Reported measurements

formula, source, saturation moment per atom [μB]
"Gd (α, along 30° from c, 0 K)", experimental, 7.63
"Co2MnSi (full-Heusler, bulk)", experimental, 1.27
"Rh2FeSn (in 66 kOe, 4 K)", experimental, 0.925
"ErAl2 (Fd-3m, MgCu2 type (C15), 0 K)", experimental, 2.37
"MnCo0.98Zr0.02Ge (Pnma, polycrystal, TiNiSi type, 5 K)", experimental, 1.24
"Co2CrAl (Pm-3m, film, B2, polycrystalline, on SiOx, grown at 300 K)", experimental, 0.23
Dy, experimental, 10.33
"CrO2 (P42/mnm, rutile)", experimental, 0.667